composition	linear thermal expansion coefficient (experimental) [10⁻⁶/K]
Mo (polycrystal, 173 to 273 K)	4.8
Ge (200 K)	5.23
Zn (commercial purity)	32.4
Cu (electrodeposited, cyanide, fluoborate or pyrophosphate bath, 293 to 473 K)	16.7
Al2O3 (ceramic, typical substrate value)	6.5
Al (373 K)	25
Pt0.95Ir0.05	9
ZnAl2O4 (Fd-3m, spinel)	8.7
BaTh(VO4)2 (monoclinic, along c, 573 K)	14.2
TiC	5.5
Al2O3 (ceramic, rhombohedral, 293 to 1270 K)	8
Si3N4 (ceramic, commercial substrate ceramic)	3.4
Ti2SnC	10
ZrO2	8
Se (hexagonal, along c, 298 K)	-17.8
Be (polycrystal, hot isostatically pressed, grade I-400)	11.6
Be (4 K)	0.0009
Si3N4 (ceramic, hot pressed with sintering additive, 0% porosity)	1.5
AgCN (along the M-CN chains, along chain direction, 90 to 490 K)	-23.9
Zn3(Fe(CN)6)2 (powder, cubic Prussian Blue analogue, 84 to 300 K)	-31.1
Si (cubic, average over temperature)	3.6
ZrO2 (P21/c, baddeleyite, mean coefficient on heating, labelled alpha-1000; bulk linear, not along one axis)	8.4
Co (approximate value, 298 K)	12
SiO2 (amorphous, 373 K)	0.51
Nb (bcc, 291 to 573 K)	7.31
Al2O3 (density 3.80 g/cm3)	9
Pb (99.73+% Pb, 290 to 373 K)	29.3
V (298 K)	8.28
BaGdCo2O6 (double perovskite, oxygen-deficient (O6-delta), low-temperature range, 298 to 723 K)	17.6
SiO2 (amorphous, vitreous, 293 K)	0.49
Nb (instantaneous, 873 K)	7.87
Al2O3 (R-3c, corundum, average over directions)	8.8